Values from experiment

## Pr2O3 (3d5/2, for Pr)
Experimental results
core-level binding energy: 931 eV